When NH4H2PO4 (298 K) is measured, the unit cell is a = 7.501 Å, c = 7.549 Å.

Researchers measured ZrO2 (Fm-3m, cubic fluorite, high-temperature phase) and found that its unit cell is a = 5.27 Å.

Researchers measured CdGa2Se4 (I-4, thiogallate type) and found that its unit cell is c = 10.74 Å.

Researchers measured NaMgF3 (tetragonal perovskite, cell of 1 formula unit, 1033 to 1173 K) and found that its unit cell is a = 3.942 Å, c = 3.933 Å.

Researchers measured H3PMo12O40(H2O)14 (triclinic) and found that its unit cell is a = 20.16 Å, b = 19.29 Å, c = 22.59 Å.

When Fe (γ, fcc, 1253 K) is measured, the unit cell is a = 3.65 Å.

Researchers measured CsCdYSe3 (orthorhombic, 153 K) and found that its unit cell is a = 4.239 Å, b = 15.819 Å, c = 11.064 Å.

Researchers measured FeTb(BO2)6 (monoclinic) and found that its unit cell is a = 7.85 Å, b = 9.83 Å, c = 5.24 Å.

When CuGaTe2 (I-42d) is measured, the unit cell is a = 6.023 Å, c = 11.94 Å.

When Ba(Sc0.5Ta0.5)O3 (perovskite, (NH4)3FeF6 structure) is measured, the unit cell is a = 8.222 Å.

Researchers measured InN and found that its unit cell is a = 3.54 Å, c = 5.705 Å.

Researchers measured KMn0.9Co0.1F3 (cubic, 289 K) and found that its unit cell is a = 4.184 Å.